Values from experiment

## NaClO4 (298 K)
Experimental results
formation enthalpy: -382.8 kJ/mol

## Ag(NH3)2NO3
Experimental results
formation enthalpy: -335.81 kJ/mol

## CeO2 (298 K)
Experimental results
formation enthalpy: -1000 kJ/mol

## PbSO4 (298 K)
Experimental results
formation enthalpy: -923.1 kJ/mol

## EuF2
Experimental results
formation enthalpy: -1188 kJ/mol

## MnSiO3 (triclinic, 298 K)
Experimental results
formation enthalpy: -1320 kJ/mol

## Co2P (298 K)
Experimental results
formation enthalpy: -196 kJ/mol

## FeSi (298 K)
Experimental results
formation enthalpy: -80.6 kJ/mol

## Nd2Se3O9 (298 K)
Experimental results
formation enthalpy: -2846 kJ/mol

## MoO2
Experimental results
formation enthalpy: -588.2 kJ/mol

## Cr7C3 (298 K)
Experimental results
formation enthalpy: -176 kJ/mol

## Ag2S (low-temperature form, transition at 448 K)
Experimental results
formation enthalpy: -32.6 kJ/mol